As measured, Si (donor, substitutional B, interstitial Fe, for B-Fe pair) is found to have a defect level above the valence band of 0.1 eV. As measured, GaAs (double acceptor (2-/-), substitutional on cation site, for Ni) is found to have a defect level above the valence band of 1.13 eV. Ge (for Co) was studied experimentally, and its defect level above the valence band equals 0.09 eV. As measured, GaAs (acceptor, approximate, for Pb) is found to have a defect level above the valence band of 0.12 eV. As measured, C (film, diamond, acceptor, activation energy of hole concentration, [B] 1.5e17 to 2e18 cm-3, for B) is found to have a defect level above the valence band of 0.38 eV. Si (acceptor, suggested gold-defect complex, for Au complex with other defects) was studied experimentally, and its defect level above the valence band equals 0.033 eV. As measured, Ge (acceptor, for Cd) is found to have a defect level above the valence band of 0.15 eV. As measured, GaN (one of four reported levels, for Mg) is found to have a defect level above the valence band of 0.36 eV. As measured, GaAs (thermal activation energy, copper-related centre, for Cu) is found to have a defect level above the valence band of 0.45 eV. As measured, Ge (acceptor ionization energy, for Al) is found to have a defect level above the valence band of 0.01 eV. As measured, Ge (donor, lowest gold level Au(1), for Au) is found to have a defect level above the valence band of 0.04 eV. As measured, GaAs (doubly charged copper ion, for Cu) is found to have a defect level above the valence band of 0.45 eV. As measured, GaAs (film, hole trap, thermal emission activation energy, MBE layer, for Fe) is found to have a defect level above the valence band of 0.52 eV. GaAs0.5P0.5 (acceptor, for Fe) was studied experimentally, and its defect level above the valence band equals 0.61 eV. Si (acceptor, thermal ionization energy, for Ga) was studied experimentally, and its defect level above the valence band equals 0.074 eV. As measured, Ge (acceptor, deep level, for Cu) is found to have a defect level above the valence band of 0.53 eV. GaAs (acceptor, deep, one of two levels, for Cu) was studied experimentally, and its defect level above the valence band equals 0.15 eV. As measured, Ge (acceptor, lower of two levels, for vacancy-phosphorus pair) is found to have a defect level above the valence band of 0.31 eV. SiC (4H, deep boron (D centre), possibly complex with carbon vacancy, for B) was studied experimentally, and its defect level above the valence band equals 0.56 eV. As measured, GaAs (acceptor, Cr2+ (3d4) level, Ga site, for Cr) is found to have a defect level above the valence band of 0.75 eV. As measured, Si (+/0 transition, Pb centre at Si/SiO2 interface, for Si dangling bond) is found to have a defect level above the valence band of 0.26 eV. Si (acceptor, ground state to p3/2 band maximum, optical, for B) was studied experimentally, and its defect level above the valence band equals 0.0441 eV. Ge (acceptor, substitutional, singly negative charge state, for Pt) was studied experimentally, and its defect level above the valence band equals 0.04 eV. Ge (for Cu) was studied experimentally, and its defect level above the valence band equals 0.04 eV.